Measured properties

By experiment, one obtains for MgO (at 589 nm) a refractive index of 1.7.

By experiment, one obtains for LiTaO3 (at 600 nm, along c) a refractive index of 2.2.

Measurements on Na2ZrSi2O7 (at 589 nm, parakeldyshite) yield a refractive index of 1.7.

Measurements on AlSb yield a refractive index of 3.2.

Measurements on Sb2O3 (orthorhombic, least principal value) yield a refractive index of 2.2.

By experiment, one obtains for Al2O3 (α, in the basal plane) a refractive index of 1.8.

By experiment, one obtains for AlAs (F-43m, zincblende, about 540-590 nm where possible) a refractive index of 3.3.

Measurements on TiO2 (P42/mnm, at 589 nm, rutile, natural crystal, relative to air, along c) yield a refractive index of 2.9.

By experiment, one obtains for BaSr2Mn2Si4O14 (at 589 nm, taikanite, least principal value) a refractive index of 1.8.

Measurements on KNO3 (at 405 nm, greatest principal value) yield a refractive index of 1.5.

By experiment, one obtains for Ca3Cr2(SiO4)3 (Ia-3d, at 589 nm, garnet (uvarovite), pure synthetic) a refractive index of 1.9.

By experiment, one obtains for LiAl(Si2O5)2 (at 589 nm, least principal value) a refractive index of 1.5.

Measurements on GaN (P63mc, wurtzite) yield a refractive index of 2.5.

By experiment, one obtains for SiO2 (amorphous, film, approximate) a refractive index of 1.4.

By experiment, one obtains for LaMgAl11O19 (P63/mmc, hexagonal, along c) a refractive index of 1.8.

By experiment, one obtains for LiTaO3 (at 630 nm, in the basal plane) a refractive index of 2.2.

Measurements on CuZn(CO3)(OH)2 (at 589 nm, rosasite, least principal value) yield a refractive index of 1.7.

By experiment, one obtains for MnSiF6(H2O)6 (at 486 nm, in the basal plane) a refractive index of 1.4.

By experiment, one obtains for CeO2 (film, near infrared) a refractive index of 2.2.

Measurements on CeFCO3 (at 589 nm, bastnaesite, along c) yield a refractive index of 1.8.

Measurements on Cu2Al2(AsO4)2(OH)4(H2O) (at 589 nm, luetheite) yield a refractive index of 1.8.

Measurements on SiO2 (amorphous, film, grown by dry O2 thermal oxidation) yield a refractive index of 1.4.

Measurements on Na2Si4O9(H2O)5 (at 589 nm, makatite, least principal value) yield a refractive index of 1.5.

Measurements on MnTe (at 589 nm) yield a refractive index of 3.3.

Measurements on BaS (extrapolated to infinite wavelength) yield a refractive index of 2.1.

By experiment, one obtains for BaSi2O5 (amorphous, at 589 nm, glass) a refractive index of 1.6.

Measurements on AlN (wurtzite, 300 K) yield a refractive index of 2.2.

By experiment, one obtains for Mg3Al2Si3O12 (Ia-3d, at 589 nm, garnet) a refractive index of 1.7.

Measurements on CaAl2Si3O10(H2O)3 (at 589 nm, scolecite, natural crystal, Brazil, greatest principal value) yield a refractive index of 1.5.

By experiment, one obtains for Mg9(SiO4)4F2 (P21/c, at 589 nm, clinohumite, greatest principal value) a refractive index of 1.6.

Measurements on NaClO3 (cubic) yield a refractive index of 1.5.

Measurements on Co3(AsO4)2(H2O)8 (at 589 nm, erythrite, middle principal value) yield a refractive index of 1.7.